Values from experiment

compound & method & melting point [K] \\
\hline
V (bcc) & experiment & 2183 \\
U & experiment & 1420 \\
Sn (ITS-90 fixed point) & experiment & 505.08 \\
CdSe (hexagonal, point group 6mm) & experiment & 1531 \\
Ne (solid, triple point) & experiment & 24.54 \\
CdTe (F-43m, zincblende) & experiment & 1366 \\
Xe (ccp) & experiment & 161 \\
PbS (Fm-3m, NaCl type) & experiment & 1391 \\
Mn (δ) & experiment & 1533 \\
TlAsS2 & experiment & 578 \\
CaTiO3 (perovskite) & experiment & 2244 \\
GaTe (maximum melting temperature) & experiment & 1123 \\
MgCl2(H2O)6 (monoclinic) & experiment & 390 \\
HfC0.94 (Fm-3m, B1 (NaCl)) & experiment & 4200 \\
ZrN (Fm-3m, rock-salt) & experiment & 3250 \\
WOCl4 (tetragonal) & experiment & 483 \\
YB2 (P6/mmm, AlB2 type, from phase diagram) & experiment & 2373 \\
KNO3 (I) & experiment & 607 \\
Pr2Mg3(NO3)12(H2O)24 (congruent, hydrate melting) & experiment & 384.4 \\
MoBe12 (melting or decomposition, not distinguished) & experiment & 1950 \\
CdBr2 (hexagonal) & experiment & 840 \\
Ni (β) & experiment & 1728 \\
S & experiment & 393 \\
CaLa2S4 (cubic) & experiment & 2083 \\
Hf (Im-3m, β, bcc) & experiment & 2495 \\
BaGe4O9 & experiment & 1649 \\
Bi4Te5 (incongruent, peritectic decomposition) & experiment & 813 \\
CaZrO3 (approximate) & experiment & 2616 \\
EuO (Fm-3m) & experiment & 2238 \\
Zn (approximate, commercial purity) & experiment & 691 \\
PBr3 & experiment & 232 \\
V & experiment & 2185 \\